Experimental results

Experiments find that Ag3Cr(CN)6 (trigonal) has a unit cell of a = 7.12 Å, c = 7.48 Å. Experiment gives VC0.45 (α-V2C, approximate carbon content) a unit cell of a = 4.575 Å, b = 5.76 Å, c = 5.02 Å. Experiment gives HCa2Nb3O10 (powder, CsCa2Nb3O10 type) a unit cell of a = 3.85 Å, c = 14.379 Å. Experiments find that CuKPO4 has a unit cell of c = 6.795 Å. Experiments find that Sr (P63/mmc, β, hcp (A3), 521 K) has a unit cell of a = 4.32 Å, c = 7.06 Å. Experiments find that AgHoSe2 (Fm-3m, NaCl type, cubic solid solution) has a unit cell of a = 5.762 Å. Experiments find that Ge5As2Te8 (trigonal) has a unit cell of a = 4.112 Å. Experiments find that Ti6Ni16Si7 (Fm-3m, Mg6Cu16Si7 type) has a unit cell of a = 11.187 Å. Experiment gives ScCoB4 (298 K) a unit cell of a = 5.762 Å, b = 11.172 Å, c = 3.25 Å. Experiment gives GaSb (zincblende, 298 K) a unit cell of a = 6.096 Å. Experiments find that Cs2Hg3Se4 (high-pressure phase, Ibam) has a unit cell of a = 6.434 Å, b = 12.003 Å, c = 14.687 Å. Experiment gives K2NiC60 (powder, fcc, nominal composition, from Ni2+ chloride) a unit cell of a = 14.244 Å.